Experimental results

| formula | density [g/cm³], measured |
|---|---|
| CaAl2Si2O8 (anorthite, approximate, 298 K) | 2.77 |
| FeS2 (Pnnm, marcasite) | 4.84 |
| Al2SiO5 (Pnnm, andalusite, from specific gravity) | 3.16 |
| HgInSe2 (tetragonal, calculated from lattice parameters) | 6.97 |
| Na2Fe(SO4)2(OH)(H2O)3 (sideronatrite, natural mineral sample) | 2.31 |
| Pt0.95Ir0.05 | 21.49 |
| Al2O3 (R-3c, corundum, specific gravity, rounded) | 4 |
| Be3Al2Si6O18 (beryl, natural emerald, Chivor, Colombia) | 2.69 |
| Ru (hcp, 293 K) | 12.4 |
| Cd3(PO4)2 (P21/c) | 5.17 |
| CsO2 (calculated from lattice constants) | 3.8 |
| K2CS3(H2O) (P21/c) | 1.82 |
| BeS (ZnS type) | 2.36 |
| La (298 K) | 6.12 |
| Mn2(SeO3)3(H2O)3 (P21/c) | 3.4 |
| Ce (beta, 293 K) | 6.688 |
| MgFe2O4 (magnesioferrite) | 4.5 |
| La (Fm-3m, β, ccp, phase stable 310 to 868 C) | 6.186 |
| CaCO3 (vaterite, 298 K) | 2.645 |
| Pb2As2O7 (P-1) | 7.15 |
| Cu2Cl(OH)3 (atacamite) | 3.75 |
| S (P21/c, monoclinic, S8 rings, 376 K) | 1.944 |
| Ni (99.95% Ni+Co) | 8.902 |
| PbF2 (Fm-3m, CaF2 type) | 7.66 |